Reported measurements

Q: What static permittivity has been measured for PbMg0.25Mn0.25Nb0.5O3 (ceramic, cubic perovskite, approximate value, 273 K)?
A: 1200.

Q: What static permittivity has been measured for LiNbO3 (low frequency, along c)?
A: 32.